Experimental results

By experiment, one obtains for AlN a static permittivity of 9.

Measurements on K0.5Na0.5NbO3 (ceramic, perovskite, textured, F001 88%) yield a static permittivity of 286.

By experiment, one obtains for LiTaO3 (unclamped (constant stress), along a, 298 K) a static permittivity of 53.

By experiment, one obtains for PbTe (from infrared data, 298 K) a static permittivity of 450.

By experiment, one obtains for K0.5La0.5MoO4 (ceramic, at microwave frequency) a static permittivity of 10.3.

By experiment, one obtains for Ba0.77Ca0.23TiO3 (perovskite, along c, 298 K) a static permittivity of 230.

Measurements on PbCO3 (cerussite, at about 100 MHz, along c) yield a static permittivity of 19.2.

Measurements on CaTiO3 (ceramic, perovskite, microwave frequency) yield a static permittivity of 170.

Measurements on Al2O3 (ceramic, 99% pure, at 1 GHz, 298 K) yield a static permittivity of 9.1.

By experiment, one obtains for GdAlO3 (ceramic, at microwave frequency) a static permittivity of 18.

By experiment, one obtains for GaAs (cubic, -43m) a static permittivity of 13.2.

By experiment, one obtains for HgS (synthetic crystal, along c, 80 K) a static permittivity of 21.5.

Measurements on PbMg0.2233Nb0.4467Ti0.33O3 (poled, clamped (constant strain), perpendicular to poling axis, in the basal plane) yield a static permittivity of 1434.

By experiment, one obtains for CdIn2S4 a static permittivity of 17.

By experiment, one obtains for SmTaTi0.6Zr0.4O6 (ceramic, at microwave frequency) a static permittivity of 28.9.

Measurements on Ba0.777Pb0.090Ca0.133TiO3 (ceramic, tetragonal perovskite, poled, free (constant stress), along poling axis) yield a static permittivity of 450.